Si (approximate, doping 1e16 cm-3, 298 K) by measurement -> breakdown field 0.25 MV/cm
Si (1e+16 carriers per cm³, critical junction field, lightly doped side of p-n junction) by measurement -> breakdown field 0.45 MV/cm
InP (cubic) by measurement -> breakdown field 0.5 MV/cm
Al2O3 (ceramic, 99.5% pure, RMS at 60 Hz) by measurement -> breakdown field 0.095 MV/cm
KNO3 (film, typical approximate value, varies with thickness and electrodes) by measurement -> breakdown field 1 MV/cm
TiO2 (film, film with permittivity 95) by measurement -> breakdown field 3 MV/cm
TiO2 (P42/mnm, rutile, dc, along c, 298 K) by measurement -> breakdown field 0.02 MV/cm
GaN by measurement -> breakdown field 4 MV/cm
GaN (α) by measurement -> breakdown field 4 MV/cm
SrBi2Ta2O9 (film, approximate, typical ferroelectric film about 25 nm thick) by measurement -> breakdown field 2 MV/cm
SiO2 (amorphous, fused quartz, 298 K) by measurement -> breakdown field 10 MV/cm
Pr2O3 (film) by measurement -> breakdown field 4 MV/cm